Measured properties

- Mo2C: standard entropy (measured) 66 J/(mol K)
- Ag2FeGeTe4 (298 K): standard entropy (measured) 344 J/(mol K)
- Ta2O5 (298 K): standard entropy (measured) 143 J/(mol K)
- BaSO4 (barite, 298 K): standard entropy (measured) 132 J/(mol K)
- InAs (298 K): standard entropy (measured) 76 J/(mol K)
- NH4H2PO4 (tetragonal, 298 K): standard entropy (measured) 152 J/(mol K)
- CaAl2Al2Si2O10(OH)2 (margarite, 298 K): standard entropy (measured) 265 J/(mol K)
- Ag3AsO4 (298.15 K): standard entropy (measured) 276 J/(mol K)
- Ag8SnSe6 (298 K): standard entropy (measured) 737 J/(mol K)
- GaCl3 (298 K): standard entropy (measured) 142 J/(mol K)
- Ca2SiO4 (Pnma, Ca-olivine, 298.15 K): standard entropy (measured) 120 J/(mol K)
- ZrCl2: standard entropy (measured) 110 J/(mol K)
- CaF2 (Fm-3m, fluorite, 298 K): standard entropy (measured) 68 J/(mol K)
- Se (α-Se, 298 K): standard entropy (measured) 42 J/(mol K)
- Cr2O3 (R-3c, corundum, 298 K): standard entropy (measured) 81 J/(mol K)
- AlCl3 (298 K): standard entropy (measured) 110 J/(mol K)